Experimental results

| formula | activation energy of ionic conduction [eV], lab-measured |
|---|---|
| La10Si5.4Fe0.6O26.7 (P63/m, apatite, for O, 873 to 1073 K) | 0.72 |
| Na2S2O3 (I (bcc), from sigma*T, for Na) | 0.33 |
| Pb0.87Y0.13SnF4.13 (polycrystal, below the inflection at 435-475 K, from σT Arrhenius plot, for F) | 0.24 |
| Y0.15Mo0.05Er0.05Bi0.75O1.575 (Fm-3m, ceramic, cubic fluorite, low-temperature range, for O, 723 to 873 K) | 1.3956 |
| NaCl (intrinsic, high-temperature region, for Na) | 1.8 |
| Li0.18La0.61TiO3 (ceramic, orthorhombic perovskite, dc, low-temperature end of curved Arrhenius plot (125-330 K), for Li) | 0.4 |
| Ag2S (α, for Ag) | 0.11 |
| Nd0.58Li0.26TiO3 (perovskite-related, bulk (grain interior), approximate value, for Li) | 0.3 |
| SiO2 (amorphous, film, approximate, Na+ ion transport through oxide bulk, for Na) | 0.6 |
| H2O (ice, bulk dc conduction, for H, 263 to 273 K) | 0.52 |
| NaUO2PO4(H2O)3 (II, for Na) | 0.8 |
| Ag2S (phase above 170 C, for Ag) | 0.05 |
| Li1.2Fe0.2Hf1.8(PO4)3 (ceramic, NASICON-type, solid-state reaction, for Li) | 0.42 |
| H3Sb3P2O14(H2O)10 (proton conduction, hydrated, for H) | 0.33 |
| TlI (below the 163 C transition, 363 to 436 K) | 0.41 |
| PbF2 (cubic, stage II, anion Frenkel pair formation plus fluorine vacancy migration, for F, 340 K) | 0.73 |